Measured properties

According to lab measurements, Cr0.2Ni0.8 (polycrystal, for Ni, 1313 to 1548 K) has an activation energy of diffusion of 286.8 kJ/mol.

According to lab measurements, Al0.515Ni0.485 (polycrystal, for Co, 1323 to 1623 K) has an activation energy of diffusion of 250.8 kJ/mol.

In the laboratory, KCl (for Kr, 450 to 520 K) shows an activation energy of diffusion of 107 kJ/mol.

In the laboratory, Ag0.92Au0.08 (110mAg tracer, for Ag, 927 to 1218 K) shows an activation energy of diffusion of 187.5 kJ/mol.

According to lab measurements, Ni (for P) has an activation energy of diffusion of 284 kJ/mol.

According to lab measurements, SiO2 (amorphous, vitreous, molecular diffusion, for D = D0 T exp(-Q/RT), for H2O) has an activation energy of diffusion of 71 kJ/mol.

According to lab measurements, CoO (representative literature value, for O) has an activation energy of diffusion of 392 kJ/mol.

According to lab measurements, Ta (below 198 K, for H) has an activation energy of diffusion of 3.86 kJ/mol.

In the laboratory, ZnO (for Cu, 1373 to 1523 K) shows an activation energy of diffusion of 460.6 kJ/mol.

According to lab measurements, Ni (for C, 873 to 1673 K) has an activation energy of diffusion of 137 kJ/mol.

According to lab measurements, Ca2Al2SiO7 (gehlenite, for O, along c, 1273 to 1573 K) has an activation energy of diffusion of 186 kJ/mol.

In the laboratory, Zn (for Zn) shows an activation energy of diffusion of 91 kJ/mol.